Reported measurements

- InSb (intrinsic, 298 K): hole mobility (measured) 850 cm²/(V s)